BaCa2(CO3)2F2 (at 589 nm, least principal value) | lab-measured | refractive index 1.5
CdS (film, evaporated film) | lab-measured | refractive index 2.4
Ti (at 10600 nm, from measured 2nk/λ and k²-n², 300 K) | lab-measured | refractive index 9.8665
GeO2 (amorphous, fused) | lab-measured | refractive index 1.606